formula	activation energy of diffusion (experimental) [eV]
Co (for Co, 1323 to 1523 K)	2.9
PbI2 (for Pb, 373 to 573 K)	1.3
Pd (α, for H, 233 to 493 K)	0.23
Ni (for Cr)	2.8
CdSe (Se-saturated crystals, for Se, 973 to 1273 K)	1.6
Pb (for Cd, 423 to 593 K)	0.92
Ge (for Ge)	3
Bi (for Bi, along c)	1.3
Cu3Au (effective value, partially (short-range) ordered alloy, for Au)	1.7
CdSe (Se-saturated, for Cd, 818 to 1212 K)	2.4
NiAl (Pm-3m, B2, for Ni)	3
U (β, for H, 933 to 1023 K)	0.16
CaWO4 (for Ca, 1393 to 1683 K)	2.4
Co (for Co, 1323 to 1523 K)	2.7
Si (average D, concentration dependence neglected, for Sb, 1368 to 1653 K)	4
TiO2 (P42/mnm, rutile, for O, 1130 to 1300 K)	3.2
Tl (β, self-diffusion, for Tl)	0.87
Ag (bulk self-diffusion, for Ag)	1.9
Ge (for Ge)	3.2
InP (for P, 1176 to 1283 K)	5.7
SiO2 (quartz, for K, along c, 573 to 773 K)	1.4
Si (for As)	3.9
Si (amorphous, film, a-Si:H, 12 at.% H, p-type, 1e-3 B2H6/SiH4 in gas, corrected to 1000 A diffusion distance, for H)	1.4
InP (indiffusion from Ga2S3 source, erfc profile assumed, for S)	1.9